Values from experiment

As measured, Pt (fcc, standard enthalpy of atomization at 298 K, 298 K) is found to have a cohesive energy of 567.7 kJ/mol.
U (standard enthalpy of atomization) was studied experimentally, and its cohesive energy equals 533 kJ/mol.
Ru (enthalpy of atomization at 25 C, 298 K) was studied experimentally, and its cohesive energy equals 670 kJ/mol.
As measured, C (enthalpy of atomization at room temperature, 298 K) is found to have a cohesive energy of 717 kJ/mol.